Measured properties

| formula | density [g/cm³], experimental |
|---|---|
| W (fibre) | 19.4 |